formula	density (experimental) [g/cm³]
Sn3O2(OH)2 (hydroromarchite, from X-ray cell)	4.8
In (300 K)	7.2788
MoS2 (P63/mmc, C7 type, X-ray density)	5
Na2Ga2GeS6 (orthorhombic, calculated from X-ray cell)	2.944
Al2O3 (R-3c, ceramic, corundum, microcrystalline tool ceramic)	3.96
KNO3 (rhombic)	2.11
Na3AlF6 (P21/c, cryolite)	2.96
NH4Pr(SO4)2(H2O)4 (298 K)	2.56